[experimental] Ti (at 3.136 nm): extinction coefficient = 0.0004